## ZnTe (heavy holes, 300 K)
Experimental results
hole mass: 0.68 m_e

## GaAs (split-off band)
Experimental results
hole mass: 0.154 m_e

## InSb (band curvature mass, light holes, 298 K)
Experimental results
hole mass: 0.015 m_e

## Hg0.851Cd0.149Te (6.8e+15 carriers per cm³, n-type, heavy holes)
Experimental results
hole mass: 0.71 m_e

## GaSb (heavy holes)
Experimental results
hole mass: 0.49 m_e

## ZnSe (light holes)
Experimental results
hole mass: 0.22 m_e

## GaN (P63mc, film, 8e+17 carriers per cm³, α, p-type, isotropic average, carrier density from Hall effect)
Experimental results
hole mass: 1.4 m_e

## Si (diamond, density-of-states, 4 K)
Experimental results
hole mass: 0.591 m_e

## InAs (listed for [100], light holes, 20 K)
Experimental results
hole mass: 0.026 m_e

## PbSe (Fm-3m, rock-salt, transverse)
Experimental results
hole mass: 0.03 m_e

## InAs (cubic (Td), heavy holes)
Experimental results
hole mass: 0.41 m_e

## GaP (F-43m, zincblende, density-of-states, heavy holes)
Experimental results
hole mass: 0.52 m_e

## PbTe (Fm-3m, rock-salt, L-point valence band maximum, relative to <111>, longitudinal)
Experimental results
hole mass: 0.31 m_e

## PbSe (density-of-states)
Experimental results
hole mass: 0.34 m_e

## GaN (P63mc, wurtzite)
Experimental results
hole mass: 0.54 m_e

## InP (single value)
Experimental results
hole mass: 0.4 m_e